Researchers measured K2PtBr6 (298 K) and found that its formation enthalpy is -1033.4 kJ/mol.
When Sr(NO2)2 (298 K) is measured, the formation enthalpy is -750.4 kJ/mol.
When TaF5 (C2/m, monoclinic, 298 K) is measured, the formation enthalpy is -1903.3 kJ/mol.
Researchers measured Be3N2 (298 K) and found that its formation enthalpy is -588.27 kJ/mol.
Researchers measured Cs2MoO4 (rhombic, 298 K) and found that its formation enthalpy is -1514.6 kJ/mol.
When NH4IO3 is measured, the formation enthalpy is -392 kJ/mol.
Researchers measured Bi2Te3 (273 K) and found that its formation enthalpy is -77.38 kJ/mol.
Researchers measured Hg2Br2 (298 K) and found that its formation enthalpy is -206.94 kJ/mol.